Researchers measured NaCl (600 K) and found that its elastic constant C44 is 11.71 GPa.

When LiTaO3 (298 K) is measured, the elastic constant C44 is 94 GPa.

Researchers measured AlAs (300 K) and found that its elastic constant C44 is 57.2 GPa.

Researchers measured Al (Fm-3m, fcc, 300 K) and found that its elastic constant C44 is 28.21 GPa.

When NaI (Fm-3m, NaCl type) is measured, the elastic constant C44 is 7.26 GPa.

When Al (extrapolated to 0 K, 0 K) is measured, the elastic constant C44 is 31.62 GPa.

Researchers measured MgAl2O4 (Fd-3m, spinel, adiabatic, synthetic crystal, 298 K) and found that its elastic constant C44 is 154.68 GPa.

When AgCl (80 K) is measured, the elastic constant C44 is 6.76 GPa.

When TiN (film) is measured, the elastic constant C44 is 163 GPa.

When Ti0.772Nb0.208Sn0.020 (Im-3m, bcc (β), Ti-33Nb-4Sn in wt%) is measured, the elastic constant C44 is 22.4 GPa.

Researchers measured Y3Al5O12 (Ia-3d, garnet, 300 K) and found that its elastic constant C44 is 115.1 GPa.

Researchers measured CsI (298 K) and found that its elastic constant C44 is 6.29 GPa.

When HgTe (300 K) is measured, the elastic constant C44 is 21.2 GPa.

When Au (Fm-3m, fcc, 600 K) is measured, the elastic constant C44 is 38.3 GPa.

Researchers measured BaO (Fm-3m, rocksalt) and found that its elastic constant C44 is 34.4 GPa.

When KC24 (stage-2 graphite intercalation compound, 295 K) is measured, the elastic constant C44 is 0.89 GPa.